[measured] AsS (β, realgar, 298.15 K): formation enthalpy = -31 kJ/mol
[measured] CaSi2: formation enthalpy = -151.04 kJ/mol
[measured] NbOCl3 (298 K): formation enthalpy = -879.5 kJ/mol
[measured] CaAl2Si2O7(OH)2(H2O) (lawsonite): formation enthalpy = -4879.1 kJ/mol
[measured] HgS (black, 298 K): formation enthalpy = -53.6 kJ/mol
[measured] LiCl(H2O)2 (298.2 K): formation enthalpy = -1013.6 kJ/mol
[measured] SnBi6Te10 (298 K): formation enthalpy = -338.6 kJ/mol
[measured] KMoF6: formation enthalpy = -2075 kJ/mol
[measured] CaSO4 (anhydrite, 298 K): formation enthalpy = -1432.7 kJ/mol
[measured] KReO4 (I41/a, 298 K): formation enthalpy = -1104 kJ/mol
[measured] Zn(NO3)2(H2O)6: formation enthalpy = -2307 kJ/mol
[measured] (NH4)2SnCl6 (cubic): formation enthalpy = -1234 kJ/mol
[measured] TbO2 (Fm-3m, fluorite, 298.15 K): formation enthalpy = -971.52 kJ/mol
[measured] CaC2 (298 K): formation enthalpy = -58.97 kJ/mol
[measured] K2SO4 (298 K): formation enthalpy = -1437.8 kJ/mol
[measured] Ca3(PO4)2 (whitlockite, hexagonal, 298 K): formation enthalpy = -4126 kJ/mol